LiMgBi
Band gap: 0.4 eV

Na4MgSi2Se6
Band gap: 2.85 eV